formula	Schottky defect formation energy (measured) [kcal/mol]
KBr	55